- Be (isotropic): shear modulus (measured) 147 GPa
- Al (with 0.5% Fe, 0.4% Cu): shear modulus (measured) 26.7 GPa
- Au: shear modulus (measured) 29 GPa
- Be: shear modulus (measured) 144.8 GPa